Measured properties

- C (diamond, 298 K): heat capacity (experimental) 6.19 J/(mol K)
- CaTiSiO5 (titanite, 298 K): heat capacity (experimental) 138.91 J/(mol K)